Measured properties

HfPt (Pm-3m, CsCl type) | measured | unit cell a = 3.362 Å
Al0.9989Cd0.0011 (Fm-3m, fcc (A1), solid solution at solubility limit) | measured | unit cell a = 4.049 Å
Al (face-centered cubic) | measured | unit cell a = 4.05 Å
Lu2AlB6 (Y2ReB6 type) | measured | unit cell a = 8.987 Å, b = 11.334 Å
NaTlO2 (cubic, disordered NaCl type) | measured | unit cell a = 4.76 Å
CoIn2S4 (Fd-3m, spinel) | measured | unit cell a = 10.559 Å
Pb5Sb4S11 (α, monoclinic, mineral boulangerite) | measured | unit cell a = 21.5 Å
K3AlAs2 (triclinic) | measured | unit cell a = 9.062 Å, b = 12.164 Å, c = 15.57 Å
Ca2Al(PO4)2OH (bearthite, monoclinic) | measured | unit cell b = 5.677 Å
UPt2 (oC12, distorted InNi2 type) | measured | unit cell a = 5.6 Å, b = 9.68 Å, c = 4.12 Å
Ru44.96Al31.77Ta12.92Ni7.21W2.01Co1.01Re0.11 (Fm-3m, Heusler L2_1) | measured | unit cell a = 6.089 Å
TlBa1.9(Ca0.95Tl0.05)2Cu3O9 (P4/mmm, Tl-1223, 298 K) | measured | unit cell a = 3.853 Å, c = 15.913 Å
Ga2Se3 (β, tetragonal, small cell) | measured | unit cell a = 5.487 Å, c = 5.411 Å
ZnGeO3 (R-3, ilmenite type, high-pressure phase) | measured | unit cell a = 4.957 Å, c = 13.86 Å
Fe2VSi (Fm-3m, L2_1) | measured | unit cell a = 5.67 Å
NdSI (R-3m, SmSI type) | measured | unit cell a = 4.6 Å, c = 32.7 Å
Ca4Al6O12(SO4) (yeelimite, cubic, cubic subcell; superstructures reported) | measured | unit cell a = 9.167 Å
Ta4Ni2O (Fd-3m, eta (filled Ti2Ni type)) | measured | unit cell a = 11.57 Å
Ba(Na0.5Os0.5)O3 (Fm-3m, (NH4)3FeF6 type) | measured | unit cell a = 8.281 Å
Sr4Ti3O10 (Ruddlesden-Popper n=3) | measured | unit cell a = 3.9 Å
TbN | measured | unit cell a = 4.92 Å
Mn3Zn0.93N (polycrystal, antiperovskite, antiferromagnetic M_NTE phase, cubic subcell, 160 K) | measured | unit cell a = 3.909 Å
Ni5P2 (LT, annealed at 850 °C, in Ni-P-Sn multiphase sample) | measured | unit cell c = 12.329 Å
DyFe4P12 (Im-3, filled skutterudite) | measured | unit cell a = 7.789 Å
Ni(IO3)2 (P6322, β) | measured | unit cell a = 10.783 Å
CdGa2Te4 (I-4, defect chalcopyrite, 298 K) | measured | unit cell a = 6.08 Å, c = 11.7 Å
Sr8.9Pb1.1(PO4)6F2 (P63/m, apatite) | measured | unit cell a = 9.774 Å, c = 7.296 Å
B50Ti1.87 (P42/nnm, I-tetragonal boron type) | measured | unit cell a = 8.83 Å, c = 5.072 Å
CuSm3SiS7 (hexagonal) | measured | unit cell c = 5.697 Å
Pd3Sn2 (P63/mmc, Ni2In type) | measured | unit cell a = 4.399 Å, c = 5.666 Å
Ta0.30Rh0.70 (α-TaRh3, cubic) | measured | unit cell a = 3.884 Å
FeNb2O6 (columbite, natural mineral) | measured | unit cell a = 5.74 Å, c = 5.09 Å